composition	cohesive energy (lab-measured) [eV per atom]
As (0 K)	3
Ru (0 K)	6.42
Ni (heat of vaporisation to atoms)	4.46
Zr (heat of atomization)	6.31
Ti (hexagonal)	4.86
Ni (heat of sublimation)	4.41
Ti (0 K)	4.85
P (0 K)	3.43
Kr (fcc, low temperature)	0.11
Ag (fcc)	3
Zr (heat of condensation)	6.34
Ag2S	3.03
Pu	3.6
CaO	5.43
Pt	5.84
Mo (tabulated as surface binding energy, taken equal to cohesive energy)	6.82
PbF2	3.51
InP	3.48
Ni	4.435
K (sublimation energy)	0.929
Rh ((100) face, kink-site atom binding energy, from ion energy deficit assuming 0.2 eV activation energy)	6.12
ScCl3	4.45
Cu2Se	3.34
Co (heat of sublimation to atoms)	4.4